Reported measurements

GaN (electron trap, thermal energy without capture barrier, 1 MeV electron irradiated, for N vacancy) by measurement -> defect level below the conduction band 0.06 eV